Experimental results

Measurements on Fe0.938Au0.062 yield a saturation moment per atom of 2.08 μB.

By experiment, one obtains for (Fe0.4Ni0.6)4N (Pm-3m, powder, γ' perovskite-type, 80 K) a saturation moment per atom of 0.962 μB.

By experiment, one obtains for DyFe10Cr2 (I4/mmm, ThMn12 type, 77 K) a saturation moment per atom of 0.754 μB.

By experiment, one obtains for CrPt3 (Pm-3m, Cu3Au type, ordered state, 0 K) a saturation moment per atom of 0.545 μB.

Measurements on CrTe (P63/mmc, NiAs type) yield a saturation moment per atom of 1.15 μB.

Measurements on Co (low-temperature saturation value) yield a saturation moment per atom of 1.71 μB.

Measurements on Ba3Co2Fe24O41 (Z-type hexaferrite) yield a saturation moment per atom of 0.446 μB.

Measurements on Ni (cubic, 4.2 K) yield a saturation moment per atom of 0.6 μB.

By experiment, one obtains for Co2VAl (L21/B2, at 4.2 or 5 K) a saturation moment per atom of 0.412 μB.

By experiment, one obtains for Fe3O4 (Fd-3m, magnetite, spinel, approximate value) a saturation moment per atom of 0.57 μB.

Measurements on Ni (ground state) yield a saturation moment per atom of 0.62 μB.

By experiment, one obtains for Tm3Fe5O12 (Ia-3d, garnet, saturation moment at 0 K, 0 K) a saturation moment per atom of 0.06 μB.

Measurements on Co (hcp) yield a saturation moment per atom of 1.7 μB.

By experiment, one obtains for CrI3 (hexagonal) a saturation moment per atom of 0.775 μB.

Measurements on La0.60Sr0.40MnO3 (perovskite, maximum field 2 T, 10 K) yield a saturation moment per atom of 0.6384 μB.

Measurements on La0.85Ba0.15MnO3 (R-3c, polycrystal, rhombohedral perovskite) yield a saturation moment per atom of 0.716 μB.

Measurements on Sr2FeMoO6 (double perovskite, approximate, low temperature) yield a saturation moment per atom of 0.3 μB.

By experiment, one obtains for ZrZn2 (Fd-3m, cubic Laves C15, extrapolated to zero temperature and zero field) a saturation moment per atom of 0.0567 μB.

Measurements on Gd (purified by solid state electrolysis, 4.2 K) yield a saturation moment per atom of 7.63 μB.

Measurements on Pr2Fe14B (tetragonal R2Fe14B, 77 K) yield a saturation moment per atom of 2.05 μB.

Measurements on Ni0.888Au0.112 (quenched solid solution, from saturation magnetisation extrapolated to 0 K, 0 K) yield a saturation moment per atom of 0.5 μB.

By experiment, one obtains for NiFe2O4 (inverse spinel) a saturation moment per atom of 0.329 μB.

Measurements on Np2C3 (I-43d, Pu2C3 type) yield a saturation moment per atom of 0.32 μB.

Measurements on BiMnO3 (perovskite) yield a saturation moment per atom of 0.72 μB.

Measurements on Sm2Co7B3 (P6/mmm) yield a saturation moment per atom of 0.307 μB.

Measurements on DyNi4B yield a saturation moment per atom of 1.25 μB.

Measurements on NiCo2O4 (spinel) yield a saturation moment per atom of 0.179 μB.

By experiment, one obtains for Mg1.2Fe1.6Ti0.2O4 (Fd-3m, polycrystal, spinel, quenched from 900 C) a saturation moment per atom of 0.229 μB.

Measurements on Er (ferromagnetic moment at about 0 K) yield a saturation moment per atom of 9.1 μB.

Measurements on Co2TiSn (Fm-3m, L2_1) yield a saturation moment per atom of 0.482 μB.

By experiment, one obtains for Lu2Fe14B (at 14 T, 4.2 K) a saturation moment per atom of 1.65 μB.

Measurements on Ni yield a saturation moment per atom of 0.6154 μB.